Experimental results

Task: give the experimental result for (NH4)3RhCl6(H2O).
Answer: unit cell a = 12.19 Å, b = 7.01 Å, c = 14.17 Å